## Cu (low-temperature value, T < theta/100, calorimetric)
Lab-measured results
Debye temperature: 343 K

## Al (Fm-3m, α, A1)
Lab-measured results
Debye temperature: 420 K

## C60 (fullerene)
Lab-measured results
Debye temperature: 46 K

## Au (from data above 12 K, calorimetric)
Lab-measured results
Debye temperature: 163 K

## GaSb
Lab-measured results
Debye temperature: 250 K

## SiC (6H, 300 K)
Lab-measured results
Debye temperature: 1200 K

## Al (from elastic data at 290 K, elastic, 290 K)
Lab-measured results
Debye temperature: 394 K

## GaP (F-43m, zincblende, 0 K)
Lab-measured results
Debye temperature: 450 K

## Ta (approximate value)
Lab-measured results
Debye temperature: 230 K

## Cr3Ir (A15)
Lab-measured results
Debye temperature: 449 K

## Pb (fcc)
Lab-measured results
Debye temperature: 86 K

## FeS2 (representative value)
Lab-measured results
Debye temperature: 630 K

## Cr (from low-temperature T^3 heat capacity, calorimetric)
Lab-measured results
Debye temperature: 630 K

## Fe3O4 (effective value for Fe on octahedral B site only, from recoil-free fraction, for Fe, 300 to 800 K)
Lab-measured results
Debye temperature: 314 K

## V2O3 (low-temperature phase range, calorimetric, 0.4 to 30 K)
Lab-measured results
Debye temperature: 585 K

## Ca (0 K)
Lab-measured results
Debye temperature: 234 K

## CuInS2 (I-42d, chalcopyrite)
Lab-measured results
Debye temperature: 264 K

## Cu (fit of Debye model to heat capacity, calorimetric)
Lab-measured results
Debye temperature: 315 K

## NaCl (halite)
Lab-measured results
Debye temperature: 280 K

## Ho (hcp (α), 298 K)
Lab-measured results
Debye temperature: 161 K

## Ni (derived from elastic constants, elastic)
Lab-measured results
Debye temperature: 413 K

## W0.75Re0.25 (Im-3m, A2 (bcc), low-temperature limit, calorimetric)
Lab-measured results
Debye temperature: 351 K

## KF (Fm-3m, rock salt, Hill average of room-temperature elastic constants, elastic, 300 K)
Lab-measured results
Debye temperature: 316.4 K

## Rh (at T about half the Debye temperature, calorimetric)
Lab-measured results
Debye temperature: 350 K